- NbO2 (tetragonal, rutile-related): density (lab-measured) 5.9 g/cm³
- Lu3Al5O12 (Pr-doped): density (lab-measured) 6.67 g/cm³
- LuAlO3 (doped with 0.5% Ce): density (lab-measured) 8.34 g/cm³
- TlI0.543Br0.457 (KRS-5): density (lab-measured) 7.37 g/cm³
- Pr2O3: density (lab-measured) 6.97 g/cm³
- Pt (commercial purity, 298 K): density (lab-measured) 21.45 g/cm³
- I2O4: density (lab-measured) 4.97 g/cm³
- SiC (cubic, whisker): density (lab-measured) 3.21 g/cm³